Experiments find that SnO2 (film, doped with 0.6-2.7 at.% Sb, pyrolytic film) has an electron mobility of 23 cm²/(V s). Experiments find that In2O3 (film, 1.2e+21 carriers per cm³, Sn-doped (ITO), nonirradiated, deposited at 300 C, Hall) has an electron mobility of 56 cm²/(V s). Experiments find that GaAs (film, 2e+18 carriers per cm³, n-type, Ge-doped, MBE, Hall, 300 K) has an electron mobility of 1000 cm²/(V s). Experiments find that Hg0.712Cd0.288Te (film, 4e+15 carriers per cm³, n-type layer grown on GaAs substrate, Hall, 77 K) has an electron mobility of 43059 cm²/(V s). Experiments find that Ge (Fd-3m, diamond, intrinsic, drift, 300 K) has an electron mobility of 3900 cm²/(V s). Experiment gives C (Fd-3m, diamond, approximate, 300 K) an electron mobility of 2200 cm²/(V s). Experiment gives C (Fd-3m, diamond, high-purity natural type IIa, drift, 298 K) an electron mobility of 2400 cm²/(V s). Experiment gives GaAs (film, 5.5e+13 carriers per cm³, n-type epitaxial film, MOVPE on GaAs, Hall, 77 K) an electron mobility of 189000 cm²/(V s). Experiments find that GaAs (high-purity n-type, donors 2.0e14 and acceptors 4.0e13 cm-3, 77 K) has an electron mobility of 153000 cm²/(V s). Experiments find that InP (300 K) has an electron mobility of 6060 cm²/(V s). Experiments find that Ge (guide value, pure material, 300 K) has an electron mobility of 3900 cm²/(V s). Experiments find that Ga2S3 (β, n-type, 300 K) has an electron mobility of 30 cm²/(V s). Experiment gives HgS (F-43m, metacinnabarite, sphalerite, 300 K) an electron mobility of 250 cm²/(V s). Experiments find that ZnS (n-type) has an electron mobility of 120 cm²/(V s). Experiments find that Bi1.04Cu1.05Se0.99I0.01O (2.4e+16 carriers per cm³, n-type at this temperature, mixed conduction, Hall, 373 K) has an electron mobility of 1.43 cm²/(V s). Experiments find that GaAs (film, 3e+14 carriers per cm³, n-type, undoped epitaxial layer, Hall, 77 K) has an electron mobility of 80000 cm²/(V s).